Reported measurements

## Ba0.67Sr0.33LaMnTiO6
Measured results
Curie-Weiss temperature: 130 K

## Y0.5Ca0.5BaCo4O7 (approximate, apparent value)
Measured results
Curie-Weiss temperature: -2200 K

## Cu0.9951Mn0.0049 (annealed, quenched-melt ingot)
Measured results
Curie-Weiss temperature: -0.2 K

## GdNi1.85Fe0.15H3.8 (Fd-3m, MgCu2 type)
Measured results
Curie-Weiss temperature: 25 K

## Er6Mn23
Measured results
Curie-Weiss temperature: 30 K

## Y3Ni13B2
Measured results
Curie-Weiss temperature: 76 K

## YbP
Measured results
Curie-Weiss temperature: -8 K

## MnI2 (polycrystal)
Measured results
Curie-Weiss temperature: -4 K

## Co3V2O8 (Cmce, kagomé staircase)
Measured results
Curie-Weiss temperature: 14 K

## TmRu2Si2
Measured results
Curie-Weiss temperature: 66 K

## GdCrB4 (Pbam, fit above 77 K)
Measured results
Curie-Weiss temperature: 20 K

## PrMnO3.017 (powder)
Measured results
Curie-Weiss temperature: -12 K

## LaMnO3 (O'-orthorhombic, fit below Jahn-Teller transition, 300-500 K)
Measured results
Curie-Weiss temperature: 52 K

## Cr(NH3)5Cl2
Measured results
Curie-Weiss temperature: 0 K

## GdPt2Si2
Measured results
Curie-Weiss temperature: -5 K

## Ho3Ni7B2 (P63/mmc)
Measured results
Curie-Weiss temperature: 1 K

## MnSnO3 (R-3c, powder, corundum, high-pressure phase, fit above 50 K)
Measured results
Curie-Weiss temperature: -190 K

## Cu3Mg(OH)6Cl2 (P-3m1, haydeeite, x about 1 in Cu(4-x)Mgx(OH)6Cl2)
Measured results
Curie-Weiss temperature: 21 K

## La13Cu9V4O38.5 (P63/m, fit 30-220 K)
Measured results
Curie-Weiss temperature: -107 K

## FeF3 (R-3c, rhombohedral, approximate)
Measured results
Curie-Weiss temperature: -600 K

## Pb0.988Mn0.012S (Curie-Weiss fit with diamagnetic host term)
Measured results
Curie-Weiss temperature: -2 K

## Nd0.5Ca0.1Sr0.4MnO3
Measured results
Curie-Weiss temperature: 240 K

## YbRh2Si2 (I4/mmm, CeCu2Si2 type, Curie-Weiss fit above 200 K, along c)
Measured results
Curie-Weiss temperature: -180 K

## Co1.6Zn0.4TiO4 (Fd-3m, ceramic, spinel, Curie-Weiss fit 77 to 300 K)
Measured results
Curie-Weiss temperature: -72 K

## FeSO4 (Curie-Weiss fit to paramagnetic susceptibility)
Measured results
Curie-Weiss temperature: -31 K

## CeCu2Ge2
Measured results
Curie-Weiss temperature: -18 K

## Ti0.99Mn0.01 (dilute alloy, Curie-Weiss fit with constant background susceptibility subtracted)
Measured results
Curie-Weiss temperature: -2.2 K

## ZnCr2S4
Measured results
Curie-Weiss temperature: 18 K

## Fe2As (P4/nmm)
Measured results
Curie-Weiss temperature: -90 K

## MnCr2S3.5Se0.5 (Fd-3m, spinel)
Measured results
Curie-Weiss temperature: -9 K

## CeC2
Measured results
Curie-Weiss temperature: 12 K

## DyAl2 (Fd-3m, polycrystal, MgCu2 type, arc-melted)
Measured results
Curie-Weiss temperature: 77 K